Ba0.5Sr0.5Zn0.2Fe0.8O3 (oxygen content 3-delta) | experimental | linear thermal expansion coefficient 16.5 10⁻⁶/K
Si3N4 (ceramic, β, 298 to 1073 K) | experimental | linear thermal expansion coefficient 2.3 10⁻⁶/K
CaF2 (fluorite, 94.4 K) | experimental | linear thermal expansion coefficient 7.17 10⁻⁶/K
Mo (1000 K) | experimental | linear thermal expansion coefficient 6.1 10⁻⁶/K
Cu0.706Zn0.294 (293 K) | experimental | linear thermal expansion coefficient 17.5 10⁻⁶/K
LaTi6(PO4)9 (NZP type, along a, 298 to 1073 K) | experimental | linear thermal expansion coefficient -0.1 10⁻⁶/K
Pb (273 to 373 K) | experimental | linear thermal expansion coefficient 29 10⁻⁶/K
Mg (along c, 20 K) | experimental | linear thermal expansion coefficient 0.31 10⁻⁶/K
Zr3Si2 (approximate, read from graph, 473 to 1273 K) | experimental | linear thermal expansion coefficient 9 10⁻⁶/K
Th0.96Ce0.04O2 (ceramic, 293 to 1123 K) | experimental | linear thermal expansion coefficient 9.35 10⁻⁶/K
C (Fd-3m, diamond, 180 K) | experimental | linear thermal expansion coefficient 0.37 10⁻⁶/K
Fe (873 to 1073 K) | experimental | linear thermal expansion coefficient 16.4 10⁻⁶/K
Gd2(MoO4)3 (along b, 313 K) | experimental | linear thermal expansion coefficient 16.7 10⁻⁶/K
Mg2TiO4 (298 to 1273 K) | experimental | linear thermal expansion coefficient 10.97 10⁻⁶/K
YBa2Cu3O7 (along a, 298 to 1200 K) | experimental | linear thermal expansion coefficient 7 10⁻⁶/K
AlN (ceramic, hot-pressed, 298 to 1623 K) | experimental | linear thermal expansion coefficient 6.09 10⁻⁶/K
MgO (ceramic, mean coefficient) | experimental | linear thermal expansion coefficient 15 10⁻⁶/K
CaSrZr8(PO4)12 (NZP type, along a, 298 to 773 K) | experimental | linear thermal expansion coefficient -0.7 10⁻⁶/K
SiC (polycrystal, β, CVD, 99.4% dense, 0.05 um grains, 298 to 1523 K) | experimental | linear thermal expansion coefficient 4.78 10⁻⁶/K
ZrC (cubic) | experimental | linear thermal expansion coefficient 6.66 10⁻⁶/K
Xe (monolayer, solid, lateral expansion of monolayer adsorbed on Ag(111), cryogenic, from 25 K up, in the basal plane) | experimental | linear thermal expansion coefficient 200 10⁻⁶/K
Si3N4 (ceramic, commercial dense grade N400) | experimental | linear thermal expansion coefficient 3.3 10⁻⁶/K
ZnO (in the basal plane, 200 K) | experimental | linear thermal expansion coefficient 2.88 10⁻⁶/K
NaAl11O17 (P63/mmc, beta alumina, along c, 293 to 1178 K) | experimental | linear thermal expansion coefficient 8.3 10⁻⁶/K
Ti (1008 K) | experimental | linear thermal expansion coefficient 9.65 10⁻⁶/K
Ho5Co6Sn18 (I41/acd, polycrystal, Tb5Rh6Sn18 type, along a, 298 to 753 K) | experimental | linear thermal expansion coefficient 10.3 10⁻⁶/K
Tl (P63/mmc, α, 373 K) | experimental | linear thermal expansion coefficient 29.9 10⁻⁶/K
TiC0.97 | experimental | linear thermal expansion coefficient 7.4 10⁻⁶/K
Si3N4 (ceramic, gas-pressure sintered) | experimental | linear thermal expansion coefficient 3.5 10⁻⁶/K
AlN (film) | experimental | linear thermal expansion coefficient 6.1 10⁻⁶/K
Al (Fm-3m, fcc, 293 K) | experimental | linear thermal expansion coefficient 25 10⁻⁶/K
Cu (800 K) | experimental | linear thermal expansion coefficient 20.2 10⁻⁶/K